Reported measurements

Fe (α, 298 K) | measured | elastic constant C12 140 GPa
Pb | measured | elastic constant C12 42 GPa
RbI (300 K) | measured | elastic constant C12 3.8 GPa
Pb0.9765Tl0.0235 (296 K) | measured | elastic constant C12 42 GPa
KBr (293 K) | measured | elastic constant C12 5.8 GPa
Na (athermal values, extrapolated to 0 K, 0 K) | measured | elastic constant C12 7.4 GPa
SnTe (cubic, 298 K) | measured | elastic constant C12 7.5 GPa
GaAs (cubic, 298 K) | measured | elastic constant C12 54 GPa
Ni3Fe (Pm-3m, L1_2, 298 K) | measured | elastic constant C12 148 GPa
AlSb (298 K) | measured | elastic constant C12 43 GPa
Ag (Fm-3m, A1, adiabatic, 77 K) | measured | elastic constant C12 97 GPa
Al6Si2O13 (mullite) | measured | elastic constant C12 113 GPa